Table 5. Band gap of some solids
Material	E_g (eV)
PdTh₂	0
ThGa₂	0